Laboratory data

- Ti0.926Co0.074 (for Ti): activation energy of diffusion (measured) 163 kJ/mol
- Ca2Al2SiO7 (gehlenite, for O, along c, 1273 to 1573 K): activation energy of diffusion (measured) 186 kJ/mol
- Ag0.9948Pb0.0052 (polycrystal, for Pb, 973 to 1073 K): activation energy of diffusion (measured) 162 kJ/mol
- Al3Zr5 (interdiffusion, for Al, 1373 to 1573 K): activation energy of diffusion (measured) 283 kJ/mol
- Mo5SiB2 (T2, integrated interdiffusion coefficient, Mo2B/Mo5Si3 couple, for B, 1873 to 2073 K): activation energy of diffusion (measured) 338 kJ/mol
- Si (dilute, for Fe): activation energy of diffusion (measured) 56 kJ/mol
- Fe (Im-3m, α, bcc, paramagnetic range, for Cu): activation energy of diffusion (measured) 239 kJ/mol
- Nb (bcc, for C): activation energy of diffusion (measured) 138 kJ/mol
- Zr (Im-3m, polycrystal, β, for Mn, 1225 to 1420 K): activation energy of diffusion (measured) 138 kJ/mol
- Si (for Si): activation energy of diffusion (measured) 424 kJ/mol
- Y (P63/mmc, hcp, for C): activation energy of diffusion (measured) 123 kJ/mol
- Fe0.71Ni0.29 (for Fe, 1173 to 1473 K): activation energy of diffusion (measured) 278 kJ/mol
- In (for In, along c, 317 to 417 K): activation energy of diffusion (measured) 78 kJ/mol
- Ag (fcc, for Ag): activation energy of diffusion (measured) 185 kJ/mol
- MgO (for Ni, 1773 to 1973 K): activation energy of diffusion (measured) 155 kJ/mol
- Fe (δ, for S, 1673 to 1733 K): activation energy of diffusion (measured) 203 kJ/mol
- Pb (above 500 K, for Cu): activation energy of diffusion (measured) 34 kJ/mol
- Ti (polycrystal, β, first term (Q1) of two-exponential fit, for Cr, 1243 to 1923 K): activation energy of diffusion (measured) 255 kJ/mol
- Zr (for Fe, 1173 to 1673 K): activation energy of diffusion (measured) 113 kJ/mol
- Al (chemical diffusion, up to solubility limit, for Li, 690 to 870 K): activation energy of diffusion (measured) 140 kJ/mol
- Zr0.951Nb0.049 (for Zr, 1173 to 1473 K): activation energy of diffusion (measured) 138 kJ/mol
- Si (for B): activation energy of diffusion (measured) 356 kJ/mol
- Pb (Fm-3m, fcc, self-diffusion, for Pb): activation energy of diffusion (measured) 107 kJ/mol
- Ta0.3W0.7 (polycrystal, intrinsic diffusion coefficient, for W, 1573 to 2373 K): activation energy of diffusion (measured) 511 kJ/mol